The energy gap is 1.8 eV for Ag2CrO4, 1.9 eV for La5Ti2CuS5O7, 2.63 eV for BaCrO4 and 3.5 eV for Nd2Sn2O7.